{"formula": "P4N4Cl8 (cyclic tetramer)", "source": "measured", "melting point [K]": 396}
{"formula": "CaAl2Si2O8", "source": "measured", "melting point [K]": 1820}
{"formula": "PbTe", "source": "measured", "melting point [K]": 1190}
{"formula": "FeCl3(H2O)6 (congruent)", "source": "measured", "melting point [K]": 310}
{"formula": "Mg2Si (Fm-3m, antifluorite)", "source": "measured", "melting point [K]": 1380}
{"formula": "BaAl12O19 (hexagonal, approximate)", "source": "measured", "melting point [K]": 2140}
{"formula": "GaAs (F-43m, zincblende, under equilibrium vapour pressure of 15 atm)", "source": "measured", "melting point [K]": 1520}
{"formula": "Al (fcc)", "source": "measured", "melting point [K]": 934}
{"formula": "Mo9O26 (mP70, incongruent, peritectic to lower oxide and liquid)", "source": "measured", "melting point [K]": 1050}
{"formula": "Fe (freezing point, IPTS-68 scale)", "source": "measured", "melting point [K]": 1810}
{"formula": "Mg3Nd2(NO3)12(H2O)24 (congruent, tetracosahydrate)", "source": "measured", "melting point [K]": 382}
{"formula": "Hf", "source": "measured", "melting point [K]": 2500}
{"formula": "Ar (solid)", "source": "measured", "melting point [K]": 84}
{"formula": "Mn (δ-cubic)", "source": "measured", "melting point [K]": 1520}
{"formula": "BeI2", "source": "measured", "melting point [K]": 758}
{"formula": "PtF4", "source": "measured", "melting point [K]": 873}
{"formula": "ZrC", "source": "measured", "melting point [K]": 3800}
{"formula": "Na2Ge4O9", "source": "measured", "melting point [K]": 1350}
{"formula": "Bi2S3 (Pnma, orthorhombic, congruent)", "source": "measured", "melting point [K]": 1040}
{"formula": "As2O3 (P21/c, claudetite)", "source": "measured", "melting point [K]": 586}
{"formula": "KAlSi3O8 (C2/m, sanidine)", "source": "measured", "melting point [K]": 1470}
{"formula": "PbSe (Fm-3m, rock salt)", "source": "measured", "melting point [K]": 1360}
{"formula": "Cu(NO3)2(H2O)6 (incongruent)", "source": "measured", "melting point [K]": 300}
{"formula": "Li4Zn(SO4)3 (non-cubic phase I)", "source": "measured", "melting point [K]": 852}
{"formula": "SO2 (rhombic)", "source": "measured", "melting point [K]": 198}
{"formula": "PI3", "source": "measured", "melting point [K]": 334}
{"formula": "CuBr", "source": "measured", "melting point [K]": 770}
{"formula": "Cd3P2 (P42/nmc, tetragonal)", "source": "measured", "melting point [K]": 1020}
{"formula": "Ti (polycrystal, commercially pure, annealed)", "source": "measured", "melting point [K]": 1940}
{"formula": "AgI (α (bcc))", "source": "measured", "melting point [K]": 828}
{"formula": "BeO (tetragonal)", "source": "measured", "melting point [K]": 2850}
{"formula": "EuCl3", "source": "measured", "melting point [K]": 896}